By experiment, one obtains for MgCl2(H2O)6 (383 K) a thermal conductivity of 0.704 W/(m K).
Measurements on TiC (373 K) yield a thermal conductivity of 25.19 W/(m K).
Measurements on CaCO3 (along c, 273 K) yield a thermal conductivity of 5.52 W/(m K).
Measurements on C (diamond, type IIb, electric conductor, high purity, 300 K) yield a thermal conductivity of 1350 W/(m K).
Measurements on Sn (373 K) yield a thermal conductivity of 58.8 W/(m K).
Measurements on Cr (250 K) yield a thermal conductivity of 98.873 W/(m K).
Measurements on H2O (ice, pure ice, 263 K) yield a thermal conductivity of 2.32 W/(m K).
By experiment, one obtains for Dy2Zr2O7 (ceramic, fluorite, corrected to full density, 673 K) a thermal conductivity of 1.45 W/(m K).
By experiment, one obtains for AlN (from diffusivity, least squares fit) a thermal conductivity of 209.2 W/(m K).
By experiment, one obtains for SiO2 (quartz, along c, 400 K) a thermal conductivity of 7.62 W/(m K).
Measurements on Ta (bcc, 293 K) yield a thermal conductivity of 56 W/(m K).
Measurements on Tl (polycrystal, 400 K) yield a thermal conductivity of 44 W/(m K).
Measurements on SiC (ceramic, 1273 K) yield a thermal conductivity of 12.6 W/(m K).
Measurements on Si3N4 (ceramic, typical sintered body) yield a thermal conductivity of 45 W/(m K).
By experiment, one obtains for SiO2 (quartz, in the basal plane, 373 K) a thermal conductivity of 5.02 W/(m K).
Measurements on Th (α, 1300 K) yield a thermal conductivity of 59 W/(m K).